Experimental results

formula	Poisson's ratio (lab-measured)
Cu (293 K)	0.34